Experimental results

Experiments find that Pr (3d5/2, for Pr) has a core-level binding energy of 931.8 eV.
Experiments find that Rb (Rb 3d5/2, for Rb) has a core-level binding energy of 112 eV.
Experiment gives Ti (α, 2p3/2, oxide layer removed, for Ti) a core-level binding energy of 453.8 eV.
Experiments find that Co (2p3/2, for Co) has a core-level binding energy of 778.4 eV.
Experiments find that NaCl (2p, relative to vacuum level, for Na) has a core-level binding energy of 35.8 eV.
Experiment gives C (1s, relative to vacuum level, for C) a core-level binding energy of 289.3 eV.
Experiments find that CoO (film, 1s, C 1s at 284.6 eV, 0.6 nm layer at MgO/Co interface, for O) has a core-level binding energy of 529.5 eV.
Experiments find that InBr3 (3d5/2, for In) has a core-level binding energy of 446.8 eV.